[experimental] Ca5O4Cl2(H2O)14 (at 589 nm, greatest principal value): refractive index = 1.537
[experimental] SrS2O6(H2O)4 (at 589 nm, hexagonal, relative to air, along c): refractive index = 1.5252
[experimental] BaAl2Si6O16(H2O)5 (P21/m, at 589 nm, Ba analog of brewsterite, natural, New York, minor Sr, greatest principal value): refractive index = 1.527
[experimental] Zn(ClO4)2(H2O)6 (at 589 nm, least principal value): refractive index = 1.487